Experimental results

Researchers measured Ca3Fe2(SiO4)3 (andradite, 298 K) and found that its formation enthalpy is -5761.6 kJ/mol. When PbO (298.15 K) is measured, the formation enthalpy is -218.6 kJ/mol. When Cu2O (cubic) is measured, the formation enthalpy is -171 kJ/mol. Researchers measured Cs2TiBr6 and found that its formation enthalpy is -1553 kJ/mol. When FeS2 (pyrite) is measured, the formation enthalpy is -178.24 kJ/mol. Researchers measured ZnS (298 K) and found that its formation enthalpy is -202.9 kJ/mol. When CdS (P63mc, wurtzite, 298 K) is measured, the formation enthalpy is -144.3 kJ/mol. When K2Se (Fm-3m, CaF2 structure (C1), 298 K) is measured, the formation enthalpy is -373 kJ/mol. When MnBr2 (P-3m1, 298 K) is measured, the formation enthalpy is -379.4 kJ/mol. When SeCl4 (298 K) is measured, the formation enthalpy is -183.3 kJ/mol. When NaF (298 K) is measured, the formation enthalpy is -569 kJ/mol. When WSe2 (powder, 298.15 K) is measured, the formation enthalpy is -185.5 kJ/mol. When CdS (hexagonal, 298 K) is measured, the formation enthalpy is -144.3 kJ/mol. When FeSi is measured, the formation enthalpy is -75 kJ/mol. When La2Al2O6 (298 K) is measured, the formation enthalpy is -3588 kJ/mol. When Mg3P2 (relative to white phosphorus, 298 K) is measured, the formation enthalpy is -464.6 kJ/mol. When N2H4(HCl)2 (solid, 298 K) is measured, the formation enthalpy is -367 kJ/mol. When Ti2O3 (298 K) is measured, the formation enthalpy is -1519 kJ/mol. When Sb2S3 (stibnite) is measured, the formation enthalpy is -160 kJ/mol. Researchers measured Te(OH)6 (298 K) and found that its formation enthalpy is -1299 kJ/mol. When BaO (298 K) is measured, the formation enthalpy is -558.5 kJ/mol. Researchers measured Co(OH)2 (pink solid, 298 K) and found that its formation enthalpy is -539.7 kJ/mol. Researchers measured Y2O3 (C, 298 K) and found that its formation enthalpy is -1905.3 kJ/mol. Researchers measured Zn3(PO4)2(H2O)1 (298 K) and found that its formation enthalpy is -3211.7 kJ/mol. When Nb2C (298 K) is measured, the formation enthalpy is -186.3 kJ/mol. Researchers measured Nb5Si3 (tetragonal, 298 K) and found that its formation enthalpy is -451.9 kJ/mol. Researchers measured NiF2 (298 K) and found that its formation enthalpy is -651.5 kJ/mol. When Fe3O4 (298 K) is measured, the formation enthalpy is -1116.7 kJ/mol. When Cu2O (cubic, 298 K) is measured, the formation enthalpy is -166.7 kJ/mol. When Mn2TiO4 (298 K) is measured, the formation enthalpy is -1750 kJ/mol. Researchers measured Dy2O3 (Ia-3, C-type (bcc), 298.15 K) and found that its formation enthalpy is -1865 kJ/mol. When MgH2 (P42/mnm, rutile) is measured, the formation enthalpy is -75 kJ/mol.